Experimental results

Si ((100) face, (100) wafer, 298 K) | experimental | nanoindentation hardness 12.9 GPa
CrN (film, plasma enhanced magnetron sputtered coating) | experimental | nanoindentation hardness 24.5 GPa